Experimental results

formula	bond length (lab-measured) [Å]
TiO2 (I41/amd, anatase, shorter of two Ti-O distances, for Ti-O, 873 K)	1.9